| composition | Poisson's ratio, measured |
|---|---|
| CeIrIn5 (nu_aa, stress along a, strain in plane, derived from measured elastic moduli, along a, 295 K) | 0.16 |
| Ni (approximate value) | 0.3 |
| CsBr (Pm-3m, CsCl structure, Hill average of single-crystal constants, 300 K) | 0.259 |
| U (polycrystal, 298 K) | 0.2 |
| Al (commercial purity (1100)) | 0.33 |
| Bi0.475Na0.4425K0.025Li0.0075Ba0.05TiO3 (ceramic, poled) | 0.278 |
| Mo (treated as isotropic solid) | 0.305 |
| SiO2 (amorphous, vitreous silica) | 0.16 |
| Si (transverse strain along cube axis; derived from single-crystal elastic constants, along [100]) | 0.28 |
| Si3N4 (ceramic, typical sintered body) | 0.28 |
| Cu (fcc, commercial purity) | 0.35 |
| BeO (P63mc, wurtzite, Hill average of single-crystal elastic constants, 298 K) | 0.237 |
| SiC (ceramic, typical polycrystalline ceramic, density 3.16 g/cm3) | 0.16 |
| Al6Si2O13 (ceramic, mullite, reaction-sintered ZrO2-free mullite, not fully dense, may contain residual silica glass, 298 K) | 0.28 |
| Y3Al5O12 (ceramic) | 0.246 |
| W | 0.299 |
| Sn (tetragonal) | 0.36 |
| KCl0.402Br0.598 (Fm-3m, rock salt, Hill average from single-crystal constants, 298 K) | 0.281 |
| C (Fd-3m, (111) face, diamond) | 0.079 |
| La2SrAl2O7 | 0.203 |
| Ge (cubic, 298 K) | 0.2105 |
| Th (298 K) | 0.26 |
| Cu (Fm-3m, fcc, Hill average from measured single-crystal constants, 4.2 K) | 0.34 |
| InP | 0.36 |
| ZnS (polycrystal, CVD grown, multispectral grade) | 0.318 |
| Ni (polycrystal, commercially pure nickel, grade Ni200, 773 K) | 0.28 |
| Mo (cast) | 0.324 |
| Ta (Hill average of single-crystal elastic constants, 300 K) | 0.342 |
| MnO (isotropic, derived from measured elastic moduli, 350 K) | 0.302 |
| Hf (hcp) | 0.26 |
| SiC (polycrystal, CVD, 99.9995% purity) | 0.21 |
| SiC (ceramic) | 0.16 |